Experimental results

When Cr0.026Zr0.974 (polycrystal, β, for Cr, 1233 to 1373 K) is measured, the activation energy of diffusion is 191.3 kJ/mol.
Researchers measured Al (for Sb, 721 to 893 K) and found that its activation energy of diffusion is 121.8 kJ/mol.